ZnS0.015Se0.985 (Se-like (ZnSe-like) mode of two-mode mixed crystal) was studied experimentally, and its zone-centre LO phonon equals 252 cm⁻¹.

As measured, Al0.18Ga0.82As (AlAs-like mode) is found to have a zone-centre LO phonon of 372.4 cm⁻¹.

As measured, ZnO (E1) is found to have a zone-centre LO phonon of 595 cm⁻¹.

LiF (Fm-3m) was studied experimentally, and its zone-centre LO phonon equals 662 cm⁻¹.

As measured, CdS (P63mc, wurtzite, A1, bulk) is found to have a zone-centre LO phonon of 305 cm⁻¹.

As measured, In0.75Ga0.25As (F-43m, polycrystal, zincblende, GaAs-type mode, 298 K) is found to have a zone-centre LO phonon of 263 cm⁻¹.

KCl was studied experimentally, and its zone-centre LO phonon equals 205 cm⁻¹.

As measured, CdS (F-43m, film, zincblende, approximate, MBE layers on InP(110)) is found to have a zone-centre LO phonon of 305 cm⁻¹.

As measured, SiC (film, β, zincblende, film on Si) is found to have a zone-centre LO phonon of 969 cm⁻¹.

As measured, CdS (P63mc, wurtzite, E1, in the basal plane) is found to have a zone-centre LO phonon of 301 cm⁻¹.

As measured, GaSb (F-43m, zincblende, 298 K) is found to have a zone-centre LO phonon of 232.6 cm⁻¹.

EuTe (1.8 K) was studied experimentally, and its zone-centre LO phonon equals 145 cm⁻¹.